Experimental results

- NaAlSiO4 (nepheline (hexagonal)): density (measured) 2.61 g/cm³
- MnP4 (C2/c, monoclinic 8-layer (8L), 298 K): density (measured) 4.082 g/cm³
- Mn5(OH)2(SiO4)2 (alleghanyite, 298 K): density (measured) 4.02 g/cm³
- Fe0.88Ge0.12 (α solid solution, heat treated at 1000 C): density (measured) 8.01 g/cm³
- Gd3Ge1.45Se7 (hexagonal, calculated from lattice parameters): density (measured) 6.716 g/cm³
- Pb2Te3O8 (orthorhombic): density (measured) 7.16 g/cm³
- B4C (reinforcement particles): density (measured) 2.52 g/cm³
- K2Pd(OH)6 (R-3, X-ray density): density (measured) 3.18 g/cm³
- BN (h-BN): density (measured) 2.298 g/cm³
- U2N3: density (measured) 11.24 g/cm³
- HgAl2S4 (I-4, defect chalcopyrite, 298 K): density (measured) 4.08 g/cm³
- LiCaGaN2 (monoclinic, calculated from X-ray cell, 173 K): density (measured) 4.042 g/cm³
- Pb4(SO4)(CO3)2(OH)2 (P21/c, leadhillite): density (measured) 6.55 g/cm³
- Ir (native mineral): density (measured) 22.7 g/cm³
- Ca3(PO4)2 (ceramic, β, 298 K): density (measured) 3.07 g/cm³
- Cd4As2I3 (Pa-3): density (measured) 5.93 g/cm³
- SrRuO3 (Pnma, orthorhombic): density (measured) 6.484 g/cm³
- KPb2Br5 (P21/c, monoclinic): density (measured) 5.619 g/cm³
- Nb3Al (Pm-3n, A15): density (measured) 7.3 g/cm³
- Cu2HgSiSe4 (Pmn21, wurtz-stannite, 300 K): density (measured) 6.248 g/cm³
- TiSi: density (measured) 4.21 g/cm³
- Mo (293 K): density (measured) 10.1 g/cm³
- MnS (β): density (measured) 3.289 g/cm³
- Al2O3 (R-3c, ruby, doped with 0.05% Cr): density (measured) 3.98 g/cm³